LaNiPO has no band gap: it is a metal. LaTl3 is a metal ($E_g$ = 0 eV).